Laboratory data

Measurements on ZnGeP2 (I-42d, at 3390 nm, chalcopyrite, r41, same clamped or unclamped, 298 K) yield a Pockels coefficient of 1.6 pm/V. By experiment, one obtains for Ba2NaNb5O15 (r51, unclamped (low frequency), 298 K) a Pockels coefficient of 90 pm/V. By experiment, one obtains for LiNbO3 (at 633 nm, r22, unclamped, absolute value, congruent, undoped, 298 K) a Pockels coefficient of 6.4 pm/V. Measurements on ZnTe (at 3390 nm, r41, clamped) yield a Pockels coefficient of 3.2 pm/V. By experiment, one obtains for LiNbO3 (at 633 nm, r13, unclamped, static field) a Pockels coefficient of 10 pm/V. By experiment, one obtains for GaP (at 3390 nm, cubic -43m, r41) a Pockels coefficient of -0.97 pm/V. Measurements on Na0.5K0.5NbO3 (film, at 670 nm, r13, c-axis oriented film on Pt/Si, 100 kV/cm bias, 298 K) yield a Pockels coefficient of 18.5 pm/V. Measurements on LiNbO3 (at 633 nm, r22, clamped, at 50-86 MHz, single domain) yield a Pockels coefficient of 3.4 pm/V. Measurements on Bi12GeO20 (at 630 nm, r41, unclamped) yield a Pockels coefficient of 3.4 pm/V. By experiment, one obtains for KH2PO4 (at 600 nm, r63) a Pockels coefficient of -10.5 pm/V. By experiment, one obtains for ZnS (F-43m, at 633 nm, sphalerite, r41, clamped) a Pockels coefficient of -1.6 pm/V. By experiment, one obtains for CuCl (F-43m, zincblende) a Pockels coefficient of 2.3 pm/V.